Laboratory data

Ba0.5Sr0.5TiO3 (film, at 1 MHz, film on (001) LaAlO3, 298 K) by measurement -> static permittivity 1430
(Ca0.61Nd0.26)TiO3 (ceramic, at microwave frequency) by measurement -> static permittivity 108
Yb2O3 (film, reactively sputtered) by measurement -> static permittivity 7.1
I2 (eps22, at 50 kHz to 10 MHz, along b, 298 K) by measurement -> static permittivity 3
MnNb2O6 (at 5 to 500 kHz, along c, 298 K) by measurement -> static permittivity 30.7
BeAl2O4 (at 1 MHz, average over directions, Cr-doped synthetic) by measurement -> static permittivity 8.93
LiBr (290 K) by measurement -> static permittivity 13.23
Zn1.9Ti0.225Zr0.675Fe0.2O4 (β) by measurement -> static permittivity 29
SrTiO3 (tetragonal perovskite, 77 K) by measurement -> static permittivity 1500
BaTiO3 (ceramic) by measurement -> static permittivity 1420
Bi1.92Zn0.72Nb1.36O7 (ceramic, microwave frequency) by measurement -> static permittivity 75
CdS (greenockite, unclamped, in the basal plane) by measurement -> static permittivity 8.92
SrTiO3 (ceramic, at 1 MHz) by measurement -> static permittivity 240
Bi0.4875Na0.4375K0.05Ba0.025TiO3 (ceramic, 298 K) by measurement -> static permittivity 1506
NaNbO3 (perovskite) by measurement -> static permittivity 350
PbZr0.52Ti0.48O3 (ceramic, poled commercial ceramic) by measurement -> static permittivity 1300
KAlSi3O8 (orthoclase (adularia), radio frequencies, natural mineral, along b) by measurement -> static permittivity 5.8
Si2N2O (ceramic, sintered with lithium oxide additive) by measurement -> static permittivity 6.1
KNbO3 (unclamped, along c, 298 K) by measurement -> static permittivity 44
KNbO3 (orthorhombic mm2, clamped, along x2) by measurement -> static permittivity 780
Pb0.8Ca0.2Zr0.8Fe0.1Nb0.1O3 (ceramic, at 2 GHz) by measurement -> static permittivity 335.8
Sb2Se3 (Sb2S3 type, sum of infrared mode contributions, along c, 90 K) by measurement -> static permittivity 128
BaTiO3 (ceramic, at 10 kHz, pellet sintered at 1100 C, powder from combustion, 298 K) by measurement -> static permittivity 1965
LiNbO3 (constant stress, in the basal plane) by measurement -> static permittivity 84
Pb0.85La0.15TiO3 (film, sol-gel film on Pt, nominal 15% La) by measurement -> static permittivity 210
Al2O3 (ceramic, at 1 MHz, 99.5% sintered) by measurement -> static permittivity 9.4
LiTaO3 (along c) by measurement -> static permittivity 43.4
Sr(Yb0.5Ta0.5)O3 (ceramic, at microwave frequency) by measurement -> static permittivity 26
AlSb (300 K) by measurement -> static permittivity 12
C (diamond, 1-10 kHz) by measurement -> static permittivity 5.7
BaSm2Ti5O14 (ceramic, at 2 GHz) by measurement -> static permittivity 78
NH4H2PO4 (constant stress, in the basal plane) by measurement -> static permittivity 56